{"formula": "Ag2S (powder, β, for S, 393 to 414 K)", "source": "measured", "activation energy of diffusion [eV]": 1.07}
{"formula": "Ta (for N, 323 to 2273 K)", "source": "measured", "activation energy of diffusion [eV]": 1.7259}